Experimental results

| formula | transverse speed of sound [m/s], measured |
|---|---|
| Ni (along [100]) | 3832 |
| U (α) | 1940 |
| Zn4Si2O7(OH)2(H2O) (hemimorphite, single observed shear mode, near b-c plane; along = direction cosines, along [-0.013,0.250,0.968], 298 K) | 2469 |
| Ho (P63/mmc, hcp) | 1740 |
| UPt3 (hexagonal, polarised in basal plane, along c) | 1385 |
| SiO2 (polarized parallel to x, along BC direction) | 5060 |
| CdSe (P63mc, wurtzite, thickness shear, piezoelectrically stiffened, along a) | 1540 |
| Fe0.95O (wüstite, isotropic aggregate average from single-crystal constants) | 2853 |
| Cr (Im-3m, A2 (bcc), 323 K) | 3980 |
| Sm0.58Y0.42S (Fm-3m, polycrystal, NaCl type) | 2942 |
| Bi6Cu2Se3BrO6 (polycrystal) | 1776 |
| LiTaO3 (slow shear mode, along a) | 3370 |